## HgBa2CaCu2O6 (P4/mmm, tetragonal, Tc 121 K)
Measured results
unit cell: a = 3.856 Å, c = 12.652 Å

## Bi2Sr2CaCu2O8 (2212)
Measured results
unit cell: a = 5.4 Å, b = 5.42 Å, c = 30.93 Å